Values from experiment

By experiment, one obtains for Ag (enthalpy of atomisation at 298 K, 298 K) a cohesive energy of 69.12 kcal/mol.